SmCl3(H2O)6 by measurement -> density 2.383 g/cm³